{"formula": "Pd (Fm-3m, fcc)", "source": "measured", "melting point [K]": 1837}
{"formula": "AgGaSe2 (tetragonal)", "source": "measured", "melting point [K]": 1129}
{"formula": "ClTeOF5", "source": "measured", "melting point [K]": 152}
{"formula": "BaTiO3", "source": "measured", "melting point [K]": 1870}
{"formula": "HgIn2Te4 (I-4, defect chalcopyrite, structure assignment uncertain)", "source": "measured", "melting point [K]": 980}
{"formula": "Fe3P (I-4, Fe3P type)", "source": "measured", "melting point [K]": 1439}
{"formula": "ZnCl2", "source": "measured", "melting point [K]": 598.15}
{"formula": "K (approximate)", "source": "measured", "melting point [K]": 336}
{"formula": "Np", "source": "measured", "melting point [K]": 918}
{"formula": "MgO", "source": "measured", "melting point [K]": 3120}
{"formula": "P (white α)", "source": "measured", "melting point [K]": 317.3}
{"formula": "SmAlO3 (cubic, approximate)", "source": "measured", "melting point [K]": 2255}
{"formula": "I (under its own vapour pressure)", "source": "measured", "melting point [K]": 386.7}
{"formula": "Sb2Te3", "source": "measured", "melting point [K]": 891}
{"formula": "Al2O3 (R-3c, corundum)", "source": "measured", "melting point [K]": 2319}
{"formula": "ZnIn2Te4 (I-4, defect chalcopyrite)", "source": "measured", "melting point [K]": 1075}
{"formula": "Al5Fe2", "source": "measured", "melting point [K]": 1440}
{"formula": "FeCo", "source": "measured", "melting point [K]": 1708}
{"formula": "PaCl5", "source": "measured", "melting point [K]": 579.15}
{"formula": "Bi (I)", "source": "measured", "melting point [K]": 544.2}
{"formula": "OsF6 (triple point)", "source": "measured", "melting point [K]": 306.5}
{"formula": "PbI2 (P-3m1, hexagonal, layered)", "source": "measured", "melting point [K]": 681}
{"formula": "Li3AlF6 (δ)", "source": "measured", "melting point [K]": 1058}
{"formula": "WC (hexagonal)", "source": "measured", "melting point [K]": 3050}
{"formula": "Ca (β)", "source": "measured", "melting point [K]": 1116}
{"formula": "B2Se3", "source": "measured", "melting point [K]": 752}
{"formula": "ZnP2 (tetragonal)", "source": "measured", "melting point [K]": 1255}
{"formula": "ZrO2", "source": "measured", "melting point [K]": 3043}
{"formula": "MgSiO3 (P21/c, low-clinoenstatite)", "source": "measured", "melting point [K]": 1830}
{"formula": "Yb", "source": "measured", "melting point [K]": 1094}
{"formula": "BeO", "source": "measured", "melting point [K]": 2811}
{"formula": "SnO2 (P42/mnm, rutile)", "source": "measured", "melting point [K]": 2073}